Reported measurements

Experiment gives CeO2 a density of 7.3 g/cm³.
Experiments find that Pb (Fm-3m, fcc (A1), X-ray density, 293 K) has a density of 11.345 g/cm³.